Researchers measured Al2O3 (R-3c, sapphire, in the basal plane) and found that its linear thermal expansion coefficient is 7.5 10⁻⁶/K.
When Pb (23 to 293 K) is measured, the linear thermal expansion coefficient is 25.1 10⁻⁶/K.
When TiB2 (ceramic) is measured, the linear thermal expansion coefficient is 8.3 10⁻⁶/K.
Researchers measured Pr0.7Sr0.3Fe0.8Co0.2O3 (perovskite, 1073 K) and found that its linear thermal expansion coefficient is 12.4 10⁻⁶/K.
When TiB2 (298 K) is measured, the linear thermal expansion coefficient is 5 10⁻⁶/K.
Researchers measured Eu3TaO7 (1000 K) and found that its linear thermal expansion coefficient is 9.8 10⁻⁶/K.
Researchers measured InN (powder, along c, 298 K) and found that its linear thermal expansion coefficient is 2.6 10⁻⁶/K.
Researchers measured (InO1.5)0.99(ZrO2)0.01 (ceramic, 298 to 1273 K) and found that its linear thermal expansion coefficient is 8.8 10⁻⁶/K.
Researchers measured ZrBe13 (mean, 80-1200 F, 300 to 922 K) and found that its linear thermal expansion coefficient is 13.9 10⁻⁶/K.
When Al2O3 (ceramic, 1273 K) is measured, the linear thermal expansion coefficient is 9 10⁻⁶/K.
Researchers measured Pt (600 K) and found that its linear thermal expansion coefficient is 9.7 10⁻⁶/K.
When Co (hexagonal, along c, 298 K) is measured, the linear thermal expansion coefficient is 15.3 10⁻⁶/K.
When MgO (periclase, 298 K) is measured, the linear thermal expansion coefficient is 10.4 10⁻⁶/K.
Researchers measured BeO (ceramic, 99% purity ceramic, 293 to 423 K) and found that its linear thermal expansion coefficient is 4.5 10⁻⁶/K.
Researchers measured CaAl4O7 (monoclinic, 273 to 1123 K) and found that its linear thermal expansion coefficient is 5 10⁻⁶/K.
When CaF2 (Fm-3m, fluorite, 298 to 573 K) is measured, the linear thermal expansion coefficient is 22.3 10⁻⁶/K.